compound & method & elastic constant C66 [GPa] \\
\hline
Ti (P63/mmc, hcp, 573 K) & experiment & 25 \\
SrCO3 (strontianite (aragonite type), 298 K) & experiment & 32 \\
Sr4KLiNb10O30 (tetragonal, 293 K) & experiment & 67 \\
AlPO4 (berlinite) & experiment & 29 \\
GaN (P63mc, wurtzite) & experiment & 109 \\
In (bct, 429.7 K) & experiment & 9.1 \\
Pb0.988(Ti0.48Zr0.52)0.976Nb0.024O3 (ceramic, poled ceramic, constant field) & experiment & 23 \\
SiO2 (quartz, trigonal) & experiment & 40 \\
KH2PO4 & experiment & 6.4 \\
SiC (hexagonal) & experiment & 200 \\
PbMg0.24Nb0.48Ti0.28O3 (PMN-28%PT, orthorhombic-type constants, constant electric field) & experiment & 49 \\
Cd (P63/mmc, hcp, 293 K) & experiment & 38 \\
SiO2 (α-quartz, constant electric field, adiabatic, 300 K) & experiment & 40 \\
S (α) & experiment & 4.4 \\
NiZr2 (tetragonal, 293 K) & experiment & 9.7 \\
NaAlSi3O8 (low albite, x2 parallel to b, x1 perpendicular to b and c) & experiment & 34 \\